Values from experiment

compound, source, Young's modulus [GPa]
"Re (polycrystal, recrystallized, 293 K)", measured, 469
"W (drawn wire, approximate)", measured, 407
Al (fcc), measured, 70.5
"Al (polycrystal, dead annealed)", measured, 70.3
GeS4 (amorphous), measured, 15.17
B, measured, 414
"Fe4.9Cr2.1C3 (P63mc, M7C3 type, hexagonal, mean, primary carbide in cast iron, along c)", measured, 348
"SiO2 (amorphous, continuous fiber, 99.95 wt% SiO2)", measured, 69
"Si (polycrystal, polysilicon)", measured, 161
"C (Fd-3m, diamond, CVD diamond)", measured, 1050
Cu (hard-drawn wire), measured, 120.62
MgO (cubic), measured, 303
NaCl, measured, 44.1
"Al (commercial wire, typical value)", measured, 70
"Ca (Fm-3m, α (Cu type, fcc), 348 K)", measured, 19.6
"BeO (ceramic, 99.5% BeO substrate ceramic)", measured, 314
"SiC (α, whisker, along whisker axis)", measured, 485
"TiO2 (amorphous, film, reactive ion plated film, approximate value)", measured, 150
"SiC (ceramic, liquid phase sintered, with sintering additives)", measured, 420
Al (mean value), measured, 70
"Fe (Im-3m, polycrystal, bcc, random grain orientation)", measured, 207
Se (amorphous), measured, 9.4
MgO (Kodak Irtran 5), measured, 332
TiO2, measured, 276